| compound | bond length [Å], lab-measured |
|---|---|
| CoAs3 (Im-3, skutterudite, shorter edge of anion ring, for As-As, 298 K) | 2.48 |